For cobalt sulfoantimonide (CoSbS), E_g = 0.69 eV.

The band gap in antimony selenoiodide (SbSeI) amounts to 1.7 eV.

Antimony sulfide bromide is known to have a band gap of 2.22 eV.

Potassium vanadium antimonide has no band gap: it is a metal.